Q: What Grüneisen parameter has been measured for CsI?
A: 2.

Q: What Grüneisen parameter has been measured for BaF2 (high-temperature value)?
A: 1.6.

Task: give the experimental result for Au (high-temperature harmonic limit, corrected to fixed volume).
Answer: Grüneisen parameter 2.9

Q: What Grüneisen parameter has been measured for Ge?
A: 0.56.